Researchers measured GdCo2B2 (I4/mmm, 298 K) and found that its unit cell is a = 3.575 Å. Researchers measured SrCO3 (strontianite) and found that its unit cell is a = 6.029 Å, b = 8.41 Å, c = 5.107 Å. When CsBSi2O6 (I41/acd, kirchhoffite) is measured, the unit cell is a = 13.019 Å, c = 12.9 Å. When NH4ClO4 (orthorhombic) is measured, the unit cell is a = 9.221 Å, b = 5.828 Å, c = 7.464 Å. When PbZrO3 (orthorhombic perovskite, Pbam) is measured, the unit cell is a = 5.882 Å, b = 11.781 Å, c = 8.229 Å. Researchers measured TiC (face-centred cubic) and found that its unit cell is a = 4.33 Å. When V (Im-3m, A2) is measured, the unit cell is a = 3.028 Å. When FeGa3 (P-4n2, CoGa3 type) is measured, the unit cell is a = 6.25 Å, c = 6.58 Å. Researchers measured K3Sm(NH2)6 (powder) and found that its unit cell is a = 6.685 Å, b = 11.57 Å, c = 7.095 Å. When Sc0.31Mn0.69B2 (P6/mmm, 298 K) is measured, the unit cell is a = 3.051 Å, c = 3.077 Å. When KLaSiS4 (monoclinic) is measured, the unit cell is a = 6.533 Å. When Mn3GaCrGe3O12 (Ia-3d, garnet) is measured, the unit cell is a = 12.051 Å.